Measured properties

According to lab measurements, Cd3(P3O9)2(H2O)14 (mean over all PO4 tetrahedra, for P-O) has a bond length of 1.5 Å.
According to lab measurements, ClF3 (solid, shorter of two bond lengths in T-shaped molecule, for Cl-F) has a bond length of 1.6 Å.
In the laboratory, K2NiP2 (Cmcm, for Ni-P) shows a bond length of 2.3 Å.
In the laboratory, Cs8Mo30S32 (R-3, within Mo(5) triangle, for Mo-Mo) shows a bond length of 2.7 Å.
In the laboratory, RaSe (Fm-3m, NaCl type (B1), for Ra-Se) shows a bond length of 3.4 Å.
According to lab measurements, Na2Pd(CN)4(H2O)3 (ion 1, C2-N2, uncorrected for thermal motion, for C-N) has a bond length of 1.1 Å.
In the laboratory, TaSe3 (P21/m, TaSe3 type, monoclinic, shortest Se-Se pair, in type II chain, for Se-Se) shows a bond length of 2.6 Å.
In the laboratory, UB12 (Fm-3m, powder, UB12 type, for B-B) shows a bond length of 1.8 Å.
According to lab measurements, NdOBr (to four Br in same layer, for Nd-Br) has a bond length of 3.2 Å.
In the laboratory, Zn4Si2O7(OH)2(H2O) (hemimorphite, for Zn-O) shows a bond length of 1.9 Å.
In the laboratory, Ca (Fm-3m, fcc, for Ca-Ca, 293 K) shows a bond length of 3.9 Å.
In the laboratory, Sb (R-3m, α, for Sb-Sb, 298 K) shows a bond length of 2.9 Å.
In the laboratory, Cs2Mo6Te6 (P63/m, Tl2Mo6Se6 type, shortest of the Mo-chalcogen distances, for Mo-Te) shows a bond length of 2.8 Å.
According to lab measurements, Co (Fm-3m, β, fcc, for Co-Co, 298 K) has a bond length of 2.5 Å.
In the laboratory, Ru2Ge3 (Pbcn, orthorhombic Ru2Ge3 type, shortest of several inequivalent distances, for Ge-Ge) shows a bond length of 2.8 Å.
According to lab measurements, MgTe (P63mc, wurtzite, for Mg-Te) has a bond length of 2.8 Å.